| compound | bulk modulus [GPa], experimental |
|---|---|
| AlN (Fm-3m, rocksalt) | 295 |
| HgI2 (tetragonal, adiabatic, Hill average from single-crystal constants, 293 K) | 15.08 |